Measured properties

According to lab measurements, Co(NH3)5Cl3 (orthorhombic) has a formation enthalpy of -1023 kJ/mol. In the laboratory, VN (298 K) shows a formation enthalpy of -217.2 kJ/mol. In the laboratory, CuO (C2/c, tenorite, 298.15 K) shows a formation enthalpy of -155.4 kJ/mol. In the laboratory, RbBO2 (298 K) shows a formation enthalpy of -971 kJ/mol. According to lab measurements, U5O12Cl (298 K) has a formation enthalpy of -5854.4 kJ/mol. In the laboratory, Cd(N3)2 shows a formation enthalpy of 445 kJ/mol. In the laboratory, NpI3 (298 K) shows a formation enthalpy of -512.4 kJ/mol. In the laboratory, Sb2O4 (298 K) shows a formation enthalpy of -907.5 kJ/mol. According to lab measurements, SnS2 (298 K) has a formation enthalpy of -167.4 kJ/mol. According to lab measurements, Y2O3 (298 K) has a formation enthalpy of -1900 kJ/mol. According to lab measurements, KAlSi3O8 (microcline, 298.15 K) has a formation enthalpy of -3970.8 kJ/mol. In the laboratory, Tl2O3 (cubic, 298 K) shows a formation enthalpy of -390.4 kJ/mol. According to lab measurements, Cu2Se (α cubic) has a formation enthalpy of -55 kJ/mol. According to lab measurements, ThCl4 (298.15 K) has a formation enthalpy of -1186.6 kJ/mol. In the laboratory, Ti2O3 (298 K) shows a formation enthalpy of -1520.8 kJ/mol. In the laboratory, SiO2 (crystalline, 298 K) shows a formation enthalpy of -911 kJ/mol. In the laboratory, NiSO4(H2O)6 (retgersite (α), 298 K) shows a formation enthalpy of -2683.4 kJ/mol. According to lab measurements, CeMg (β) has a formation enthalpy of -16 kJ/mol. According to lab measurements, Li2TiO3 (A, 298 K) has a formation enthalpy of -1670.7 kJ/mol. In the laboratory, FeI2 (298 K) shows a formation enthalpy of -113 kJ/mol. According to lab measurements, S (monoclinic, relative to rhombic sulfur, 298.15 K) has a formation enthalpy of 0.29 kJ/mol. According to lab measurements, Rb2O (cubic, 298 K) has a formation enthalpy of -337 kJ/mol. In the laboratory, ZrF4 (monoclinic, 298 K) shows a formation enthalpy of -1911.3 kJ/mol. According to lab measurements, MgO (298 K) has a formation enthalpy of -601.23 kJ/mol.